Y0.25Sb1.75Te3 (film, 4.6e+17 carriers per cm³, n-type, sputtered film, Hall) by measurement -> electron mobility 10.699 cm²/(V s)
C (Fd-3m, diamond, type II diamond, drift, 300 K) by measurement -> electron mobility 1800 cm²/(V s)
InAs (298 K) by measurement -> electron mobility 22000 cm²/(V s)
HgTe (maximum value, 300 K) by measurement -> electron mobility 35000 cm²/(V s)
In2O3 (film, 4e+20 carriers per cm³, undoped, thermally evaporated, Hall) by measurement -> electron mobility 70 cm²/(V s)
Cu2O (Pn-3m, cuprite) by measurement -> electron mobility 250 cm²/(V s)
ZnO (film, 4.1e+18 carriers per cm³, n-type, PLD film on sapphire, deposited at 450 C, in the basal plane, Hall, 300 K) by measurement -> electron mobility 19.5 cm²/(V s)
CdS (film, 1e+14 carriers per cm³, chemically deposited, under illumination, approximate) by measurement -> electron mobility 5 cm²/(V s)
AlN (film, 1.8e+15 carriers per cm³, n-type, Si-doped) by measurement -> electron mobility 125 cm²/(V s)
V2O3 (high-temperature metallic phase, metallic phase, n-type, 298 K) by measurement -> electron mobility 0.2 cm²/(V s)
Bi2Te3 (film, 1.2e+20 carriers per cm³, n-type, in film plane, (015)-oriented film, 298 K) by measurement -> electron mobility 22 cm²/(V s)
InSb (very lightly doped limit, 300 K) by measurement -> electron mobility 80000 cm²/(V s)